Laboratory data

[experimental] AuSb2 (Pa-3, aurostibite, calculated from X-ray cell): density = 9.91 g/cm³
[experimental] SiO2 (high cristobalite, high-temperature phase): density = 2.2 g/cm³
[experimental] K5Mn2B2P5O19(OH)2 (monoclinic): density = 2.792 g/cm³
[experimental] Ca: density = 1.578 g/cm³
[experimental] CaCuSi4O10 (P4/ncc, cuprorivaite, calculated from X-ray cell): density = 3.09 g/cm³
[experimental] ZnO (P63mc, wurtzite): density = 5.6 g/cm³
[experimental] SbI3 (299 K): density = 4.85 g/cm³
[experimental] PbSnS2 (teallite, specific gravity of mineral): density = 6.36 g/cm³
[experimental] BaCl2: density = 3.87 g/cm³
[experimental] BN (hexagonal (α)): density = 2.25 g/cm³
[experimental] Ca4Al6O12(SO4) (yeelimite, cubic): density = 2.61 g/cm³
[experimental] NaAlSi3O8 (analbite (triclinic, disordered), 293 K): density = 2.62 g/cm³
[experimental] MgB12 (293 K): density = 2.46 g/cm³
[experimental] Al2Si2O5(OH)4 (kaolinite, specific gravity): density = 2.6 g/cm³
[experimental] Ag2CdSnSe4 (orthorhombic, calculated from X-ray cell): density = 5.821 g/cm³
[experimental] LiBr: density = 3.46 g/cm³
[experimental] NaCaAlF6(H2O) (P21/c, thomsenolite): density = 2.981 g/cm³
[experimental] Pb2Cl3(OH) (P6/m, penfieldite): density = 6 g/cm³
[experimental] Si3N4 (film, buried layer by nitrogen implantation, annealed 1300 C): density = 2.4 g/cm³
[experimental] NpSi2: density = 9.08 g/cm³
[experimental] U0.659Zr0.341Al2 (Fd-3m, MgCu2 type (C15)): density = 7.1 g/cm³
[experimental] Mn3(Co(CN)6)2(H2O)13 (Fm-3m, directly measured density): density = 1.65 g/cm³
[experimental] NaCrSi2O6 (C2/c, cosmochlor (clinopyroxene)): density = 3.592 g/cm³
[experimental] Zr: density = 6.51 g/cm³